Reported measurements

| compound | resistivity [μΩ cm], experimental |
|---|---|
| Nb (293 K) | 17 |
| Ni (Fm-3m, fcc, ideal resistivity, impurity part subtracted, 273.15 K) | 6.6 |
| Pb (metallurgical, not electrodeposited) | 21 |
| In (273 K) | 8 |
| Zr (α, 273 K) | 40 |
| TiSi2 | 14 |
| Eu | 90 |
| Al0.998Cu0.002 (polycrystal, solid solution, quenched from 500 C solution treatment, 293 K) | 2.8 |